Values from experiment

Rh (near 273 K (temperature printed as 237 K)) by measurement -> resistivity 4.35 μΩ cm
W (DC conductivity, 298 K) by measurement -> resistivity 5.49 μΩ cm
Fe (polycrystal, purified iron sheet, 99.95% Fe) by measurement -> resistivity 10 μΩ cm
ZrB2 (P6/mmm, AlB2 type, at liquid air temperature) by measurement -> resistivity 1.8 μΩ cm
Cu0.70Ni0.30 (293 K) by measurement -> resistivity 36.3 μΩ cm
CrTe (P63/mmc, B8_1 (NiAs type), 298 K) by measurement -> resistivity 500 μΩ cm
TaB2 (P6/mmm, AlB2 type) by measurement -> resistivity 37 μΩ cm
Cu (conductor grade, at least 99.90% pure, 293 K) by measurement -> resistivity 1.724 μΩ cm
Sc (residual resistivity subtracted, 150 K) by measurement -> resistivity 20.7 μΩ cm
Po (cubic, 295 K) by measurement -> resistivity 45.5 μΩ cm
Bi2Sr2CaCu2O8 (film, normal state, oxygen-enriched (O8+delta), 400 nm c-axis film, in the basal plane, 100 K) by measurement -> resistivity 66 μΩ cm
In (along c, 298 K) by measurement -> resistivity 7.94 μΩ cm
Ag (solid at melting point, 1233.7 K) by measurement -> resistivity 8.2 μΩ cm
Cr by measurement -> resistivity 13.158 μΩ cm
Cd (P63/mmc, close-packed hexagonal, 273 K) by measurement -> resistivity 6.83 μΩ cm
Pt (1400 K) by measurement -> resistivity 44.5 μΩ cm
Ru (P63/mmc, polycrystal, hcp, 1600 K) by measurement -> resistivity 47.6 μΩ cm
Pt0.903Mo0.097 (alloy wire, composition converted from percent taken as weight, 293 K) by measurement -> resistivity 64 μΩ cm
Cu0.157Pd0.843 (polycrystal, 10 wt% Cu, 293 K) by measurement -> resistivity 29.51 μΩ cm
Fe (195 K) by measurement -> resistivity 5.32 μΩ cm
Cu by measurement -> resistivity 1.74 μΩ cm
Mg (195 K) by measurement -> resistivity 2.97 μΩ cm
TiSi2 (film) by measurement -> resistivity 25 μΩ cm
NpSn3 (Pm-3m, AuCu3 type, 300 K) by measurement -> resistivity 178 μΩ cm